composition	activation energy of diffusion (measured) [kJ/mol]
Mo (chemical diffusion, supersaturated solid solution, for N, 1773 to 2273 K)	115.6